{"formula": "LaFe11.44Al1.56 (Fm-3c, NaZn13 type, becomes ferromagnetic below 127 K)", "source": "experimental", "Néel temperature [K]": 186}
{"formula": "FeOF (tetragonal, rutile-related)", "source": "experimental", "Néel temperature [K]": 315}